Reported measurements

According to lab measurements, LiCu2O2 (amplitude of sinusoidally modulated moment, between TN2 and TN1, for Cu, along c) has an ordered moment of 0.3 μB. According to lab measurements, GeV4S8 (for V) has an ordered moment of 0.5 μB. In the laboratory, Fe5Si3 (P63/mcm, D8_8 (Mn5Si3 type), 4d site, for Fe, 0 K) shows an ordered moment of 1.1 μB. According to lab measurements, HoRhSi (Pnma, TiNiSi type, for Ho) has an ordered moment of 8.7 μB. In the laboratory, DyFeAl (P63/mmc, MgZn2 type, for Dy, in the basal plane) shows an ordered moment of 7.6 μB. According to lab measurements, ErBa2Cu3O6.87 (YBa2Cu3O7 type, extrapolated to 0 K, for Er) has an ordered moment of 4.4 μB. According to lab measurements, Ba5Co5ClO13 (10H, tetrahedral Co4+ site, moments along c, for Co) has an ordered moment of 2.3 μB. In the laboratory, Fe2.75Cr0.25Al0.5Si0.5 (Fm-3m, powder, DO3, Fe on B sites, nominal composition, for Fe, 10 K) shows an ordered moment of 2.3 μB. In the laboratory, FeCo (average Co moment, constant over bcc Fe-Co range, for Co) shows an ordered moment of 1.8 μB. In the laboratory, Y2Fe14BH3.6 (P42/mnm, 8j2 site, for Fe, 10 K) shows an ordered moment of 2.8 μB. In the laboratory, NdFeO3 (powder, orthorhombic perovskite, for Fe) shows an ordered moment of 4.6 μB. According to lab measurements, MnFeF5(H2O)2 (powder, Fe3+, for Fe, 1.5 K) has an ordered moment of 3.4 μB. According to lab measurements, UNiGa (P-62m, ZrNiAl type, approximate value, for U, along c, 2 K) has an ordered moment of 1.4 μB. According to lab measurements, USb (Fm-3m, NaCl type, extrapolated to 0 K, for U) has an ordered moment of 2.8 μB. According to lab measurements, UNi2Al3 (incommensurate order, for U) has an ordered moment of 0.2 μB. In the laboratory, YFe10V2 (I4/mmm, ThMn12 type, 8j site, for Fe, 4.2 K) shows an ordered moment of 1.2 μB. In the laboratory, CoF3 (rhombohedral VF3 type, for Co) shows an ordered moment of 4.4 μB. According to lab measurements, CeRhSi3 (I4mm, tetragonal, for Ce) has an ordered moment of 0.13 μB. In the laboratory, V2O3 (monoclinic, antiferromagnetic phase below the transition, for V) shows an ordered moment of 1.2 μB. According to lab measurements, TbN (Fm-3m, rock salt, for Tb) has an ordered moment of 7 μB. In the laboratory, Y2Fe13.72Si0.28B (P42/mnm, 8j1 site, for Fe, 8 K) shows an ordered moment of 2.7 μB. According to lab measurements, Dy3Al5O12 (Ia-3d, garnet, for Dy) has an ordered moment of 9 μB. According to lab measurements, YBa2Cu3O6.18 (plane Cu2 site, saturation value, for Cu, in the basal plane) has an ordered moment of 0.44 μB. In the laboratory, UOS (P4/nmm, PbFCl type, for U, along c, 4.2 K) shows an ordered moment of 1.9 μB.